MgAl2O4 (Fd-3m, spinel, 298 K) by measurement -> shear modulus 108.5 GPa
Cu0.756Al0.113Zn0.131 (solid solution) by measurement -> shear modulus 43.5 GPa